Reported measurements

[experimental] Mn1.96Fe0.04O3 (upper of two transitions, +/-30 K): Néel temperature = 70 K
[experimental] CoS (P63/mmc, NiAs type): Néel temperature = 358 K
[experimental] Cr0.832Re0.168: Néel temperature = 428 K
[experimental] ErMo6Se8: Néel temperature = 1.07 K
[experimental] YbCr0.97Fe0.03O3: Néel temperature = 118 K
[experimental] TbMn2 (cubic): Néel temperature = 40 K
[experimental] MnZn3 (α', approximate): Néel temperature = 155 K
[experimental] PrMnO3 (Pnma, orthorhombic perovskite): Néel temperature = 100 K
[experimental] Tb2AgIn3: Néel temperature = 42 K
[experimental] MnO (face-centered cubic): Néel temperature = 118 K
[experimental] BaNi2(PO4)2: Néel temperature = 23.6 K
[experimental] SmFeAsO0.9F0.1 (P4/nmm, powder, ZrCuAsSi type, approximate, not superconducting): Néel temperature = 40 K
[experimental] Ce3Pd20Si6 (Fm-3m, Cr23C6 type, transition presumed antiferromagnetic, sample dependent): Néel temperature = 0.15 K
[experimental] Dy (helical to paramagnetic): Néel temperature = 178 K
[experimental] RbMnF3: Néel temperature = 82.5 K
[experimental] CdV2O4 (spinel): Néel temperature = 30 K